[measured] Pa (α, body-centred tetragonal, 298 K): density = 15.37 g/cm³
[measured] NpSi2 (I41/amd, tetragonal, C_c (ThSi2 type), calculated from lattice constants): density = 9.03 g/cm³
[measured] Er2(SO4)3 (sample not very pure, 296 K): density = 3.851 g/cm³
[measured] MgAl(SO4)2F(H2O)18 (wilcoxite): density = 1.58 g/cm³
[measured] UO2 (cubic, theoretical (fully dense)): density = 10.96 g/cm³
[measured] NaAl3Si3O10(OH)2 (paragonite, calculated from X-ray cell): density = 2.907 g/cm³
[measured] W (fiber): density = 19.4 g/cm³
[measured] Al(UO2)2(PO4)2(OH)(H2O)8 (C2/c, threadgoldite, measured specific gravity): density = 3.4 g/cm³
[measured] Ca6Fe2(SO4)2.4(B(OH)4)1.2(OH)12(H2O)25 (P31c, sturmanite, measured specific gravity): density = 1.847 g/cm³
[measured] CuI (578 K): density = 5.565 g/cm³
[measured] Mo6S3Br6 (Cmcm, X-ray density, 297 K): density = 5.656 g/cm³
[measured] Rb2TiCl6 (298 K): density = 2.92 g/cm³
[measured] Bi2MoO6 (γ', X-ray density): density = 7.45 g/cm³
[measured] U (approximate): density = 19 g/cm³
[measured] U (β, 993 K): density = 18.11 g/cm³
[measured] SnBi2Te4 (trigonal, calculated from lattice parameters): density = 7.49 g/cm³
[measured] SiC (ceramic, 6H, alpha SiC, mainly 6H, grain size 4 um): density = 3.226 g/cm³
[measured] RhGe4 (calculated from X-ray cell): density = 7.56 g/cm³
[measured] K2PbBrGa7S12 (orthorhombic, calculated from X-ray cell): density = 3.679 g/cm³
[measured] AlP: density = 2.424 g/cm³
[measured] Ni3O2(OH)4 (powder, X-ray density from hexagonal layer-structure cell): density = 3.91 g/cm³
[measured] TlClO4 (rhombic, 298 K): density = 4.959 g/cm³
[measured] NaCl (Fm-3m, halite, 298 K): density = 2.165 g/cm³
[measured] Ge0.4Sn0.6Se4 (amorphous, 293 K): density = 4.545 g/cm³